{"formula": "FeWO4 (at 589 nm, ferberite, greatest principal value)", "source": "experimental", "refractive index": 2.414}
{"formula": "Cu (at 2480 nm)", "source": "experimental", "refractive index": 1.71}
{"formula": "Li2SO4(H2O) (at 365 nm, middle principal value, 298 K)", "source": "experimental", "refractive index": 1.4926}
{"formula": "ZnSe (at 336467 nm, at 891 GHz, 298 K)", "source": "experimental", "refractive index": 3.1246}
{"formula": "K2Mg6(Al2Si6O20)F4 (at 589 nm, fluorophlogopite, greatest principal value)", "source": "experimental", "refractive index": 1.549}
{"formula": "LiInS2 (at 650 nm, as-grown, middle principal value)", "source": "experimental", "refractive index": 2.2265}
{"formula": "NaH2PO4(H2O)1 (at 535 nm, middle principal value)", "source": "experimental", "refractive index": 1.4881}
{"formula": "KH2AsO4 (at 546 nm, paraelectric, point group -42m, along c)", "source": "experimental", "refractive index": 1.52}
{"formula": "AlO(OH) (at 589 nm, boehmite, single value)", "source": "experimental", "refractive index": 1.624}
{"formula": "Pb2As2O7 (at 589 nm, orthorhombic, middle principal value)", "source": "experimental", "refractive index": 2.03}
{"formula": "ZrSiO4 (I41/amd, zircon, greatest principal value)", "source": "experimental", "refractive index": 1.985}
{"formula": "K3H(SO4)2 (at 589 nm, least principal value)", "source": "experimental", "refractive index": 1.479}
{"formula": "Al2(OH)3AsO4(H2O)3 (at 589 nm, greatest principal value)", "source": "experimental", "refractive index": 1.548}
{"formula": "Tm2O3 (Ia-3, at 589 nm, C)", "source": "experimental", "refractive index": 1.951}
{"formula": "MgAl2(SO4)4(H2O)22 (at 589 nm, pickeringite, greatest principal value)", "source": "experimental", "refractive index": 1.483}
{"formula": "KNO3 (at 589 nm, orthorhombic nitre, mean refractive index)", "source": "experimental", "refractive index": 1.44}
{"formula": "Mg(OH)2 (at 589 nm, brucite)", "source": "experimental", "refractive index": 1.6}
{"formula": "MgSiO3 (at 589 nm, clinoenstatite, synthetic, middle principal value)", "source": "experimental", "refractive index": 1.652}
{"formula": "Se (at 396 nm, along c)", "source": "experimental", "refractive index": 4.2412}
{"formula": "ZrSiO4 (at 589 nm, zircon, along c)", "source": "experimental", "refractive index": 1.99}
{"formula": "SiO2 (at 116686 nm, quartz, along c)", "source": "experimental", "refractive index": 2.1699}
{"formula": "Ge (film)", "source": "experimental", "refractive index": 4.05}
{"formula": "Pb2CO3Cl2 (phosgenite, orange light, relative to air, in the basal plane)", "source": "experimental", "refractive index": 2.114}
{"formula": "CsI (Tl-doped)", "source": "experimental", "refractive index": 1.84}